By experiment, one obtains for Al2O3 (corundum, 298 K) an elastic constant C44 of 146.8 GPa.
By experiment, one obtains for BaF2 (Fm-3m, CaF2 type, 295 K) an elastic constant C44 of 24.95 GPa.
Measurements on FeSO4(H2O)7 (monoclinic, 298 K) yield an elastic constant C44 of 6.4 GPa.
By experiment, one obtains for YbAs (Fm-3m, NaCl structure) an elastic constant C44 of 47 GPa.